Values from experiment

## Be3Al2Si6O18 (P6/mcc, powder, beryl (emerald), against alpha-Fe; dilute Fe3+ impurity at Be site, natural Bahia emerald, for Fe, 77 K)
Experimental results
isomer shift: 0.27 mm/s

## Ir (191Ir 129 keV line, against 191Os/Os source, for Ir, 4.2 K)
Experimental results
isomer shift: -0.041 mm/s